Laboratory data

- CaMg0.6Fe0.4(CO3)2 (R-3, dolomite, to dolomite II (triclinic P-1, Z = 4)): transition pressure (measured) 17 GPa
- ThAs (Fm-3m, NaCl type, to CsCl type): transition pressure (measured) 18 GPa
- Pb3(PO4)2 (ferroelastic transition, hydrostatic conditions): transition pressure (measured) 1.8 GPa
- CaGeO3 (garnet, to perovskite, 1273 K): transition pressure (measured) 6.2 GPa
- AgNO3 (I-II transition, 391.9 K): transition pressure (measured) 0.49 GPa
- CaCO3 (calcite II, to calcite III): transition pressure (measured) 2.2 GPa
- CuFeO2 (R-3m, delafossite, to monoclinic C2/c, approximate): transition pressure (measured) 18 GPa
- C60 (2D tetragonal polymer, to 3D cross-linked polymer, irreversible, approximate): transition pressure (measured) 24 GPa
- K2Zn(SO4)2 (solid-solid transition, phases not named, 438 K): transition pressure (measured) 0.1 GPa
- ZnSe (Cmcm, to distorted Cmcm (tentative), on pressure increase, approximate, 298 K): transition pressure (measured) 50 GPa
- Ge (simple hexagonal, to double hcp, approximate): transition pressure (measured) 110 GPa
- Cs2CuCl4 (approximate, to unspecified high-pressure phase): transition pressure (measured) 4 GPa
- CaF2 (Pnma, α-PbCl2 type, to Ni2In-type structure, with heating to about 2000 K): transition pressure (measured) 79 GPa
- Sc (P63/mmc, α (hcp, Mg type), to γ, tP4): transition pressure (measured) 19 GPa
- Te (β-Po type, to bcc): transition pressure (measured) 27 GPa
- K (K-IIIa (C-centred guest), to K-IIIb, A-centred orthorhombic guest structure): transition pressure (measured) 30 GPa
- Ag3Co(CN)6 (P-31m, trigonal, to monoclinic phase, 298 K): transition pressure (measured) 0.19 GPa
- Hg0.93Mn0.07S (F-43m, sphalerite, to cinnabar, on loading): transition pressure (measured) 2.4 GPa
- Hf (Hf(II), hexagonal ω, to Hf(III), cubic structure uncertain): transition pressure (measured) 71 GPa
- CsMnO4 (between modifications I and II, 473 K): transition pressure (measured) 0.94 GPa
- ZrSiO4 (I41/amd, zircon, to reidite, on compression, 298 K): transition pressure (measured) 20 GPa
- GaFeO3 (Pnma, orthorhombic Pbnm, to isostructural Pbnm with volume drop, first-order, increasing pressure): transition pressure (measured) 53 GPa
- V (bcc, to rhombohedral, on compression, 298 K): transition pressure (measured) 52 GPa
- Pr (volume-collapse transition to low-symmetry high-pressure structure): transition pressure (measured) 21 GPa